According to lab measurements, Zn (angle as printed, along 41.8°) has a shear modulus of 27.24 GPa.
In the laboratory, Ta (Im-3m, polycrystal, bcc, 298 K) shows a shear modulus of 69.2 GPa.
According to lab measurements, Mn (α-Mn) has a shear modulus of 79.5 GPa.
In the laboratory, Ti (polycrystal, commercial purity, grade 1) shows a shear modulus of 41 GPa.